Laboratory data

Task: give the experimental result for CaSO4(H2O)2 (at 589 nm, gypsum, middle principal value, 287 K).
Answer: refractive index 1.522